[measured] Pb (self-diffusion, for Pb): activation energy of diffusion = 1.11 eV
[measured] Si (molecular nitrogen, for N2): activation energy of diffusion = 2.6 eV
[measured] Ag (implanted helium, high-temperature Arrhenius regime, for He): activation energy of diffusion = 1.5 eV
[measured] Mg (P63/mmc, hcp, second of two values listed, for Mg): activation energy of diffusion = 1.41 eV